Reported measurements

compound	unit cell (measured)
TaFe2 (P63/mmc, C14)	a = 4.81 Å, c = 7.86 Å
Sr8Ga16Ge30 (Pm-3n, type-I clathrate, 298 K)	a = 10.724 Å
V2O3 (R-3c, α-Al2O3 type)	a = 4.933 Å, c = 13.94 Å
Nd2Co7B3 (P6/mmm, 298 K)	a = 5.134 Å
(SnSe)1.15(V1.22Se2)3 (film, SnSe sublattice of misfit layer compound)	a = 5.951 Å
CsHS (Pm-3m, cubic B2)	a = 4.302 Å
SrYb2Se4 (CaFe2O4 type)	a = 12.47 Å, b = 14.71 Å, c = 4.08 Å
Na15Pb4 (I-43d, Cu15Si4 type)	a = 13.32 Å
ThP0.7 (Fm-3m, NaCl type)	a = 5.83 Å
Tl2Ge2S5 (monoclinic)	a = 14.967 Å
CuInSe2 (I-42d, chalcopyrite)	a = 5.79 Å, c = 11.62 Å
CaCu3Ti4O12 (powder, calculated from (220) peak only)	a = 7.37 Å
ThSi2 (β, hexagonal)	a = 4.136 Å, c = 4.126 Å
NaPO3 (monoclinic)	a = 12.12 Å, b = 6.2 Å, c = 6.99 Å
Mg5Si2O10H2 (hydroxyl chondrodite, monoclinic)	a = 10.337 Å, b = 4.75 Å, c = 7.907 Å
GeAsSe (orthorhombic)	b = 10.117 Å